SiO2 (coesite, 298 K) by measurement -> elastic constant C44 68 GPa